Laboratory data

Pr2Zr3(MoO4)9 (R-3c, average, second Zr-O polyhedron, for Zr-O) by measurement -> bond length 2.078 Å
Pa (for Pa-Pa) by measurement -> bond length 3.212 Å
RhSb3 (Im-3, skutterudite, shorter edge of Sb4 ring, for Sb-Sb) by measurement -> bond length 2.8 Å
CrF2 (monoclinic distorted rutile, middle of three pairs of bonds, for Cr-F) by measurement -> bond length 2.01 Å
C (P63/mmc, lonsdaleite, for C-C) by measurement -> bond length 1.544 Å
TlFeSe2 (C2/m, intra-chain Fe-Fe distance, uniform, for Fe-Fe) by measurement -> bond length 2.74 Å
NaI (face-centered cubic alkali halide, for Na-I) by measurement -> bond length 3.23 Å
CaGe2Zn2 (I4/mmm, ThCr2Si2 type, for Ge-Ge) by measurement -> bond length 2.47 Å
TbFeO3 (Pnma, shortest of three Fe-O distances, for Fe-O) by measurement -> bond length 1.997 Å
Bi2Mo3O12 (powder, ordered defect scheelite, Mo(2)-O(9) bond, for Mo-O) by measurement -> bond length 1.75 Å
SnO2 (for Sn-O) by measurement -> bond length 2.054 Å
SiC (P63mc, wurtzite, average over the four bonds, for Si-C) by measurement -> bond length 1.889 Å
CaAl2Si2O8 (P-1, anorthite, mean of T1ozo site, for Al-O) by measurement -> bond length 1.758 Å
SrH2 (PbCl2 type, mean over 9 neighbours, for Sr-H) by measurement -> bond length 2.59 Å
Cs2CuCl4 (Pnma, for Cu-Cl) by measurement -> bond length 2.21 Å
Sm (rhombohedral-h.c.p., below 917 C, for Sm-Sm, 298 K) by measurement -> bond length 3.59 Å